{"formula": "CuSO4 (canted, weak ferromagnetism)", "source": "measured", "magnetic order": "antiferromagnetic"}
{"formula": "PrFe12B6 (metastable phase)", "source": "measured", "magnetic order": "ferromagnetic"}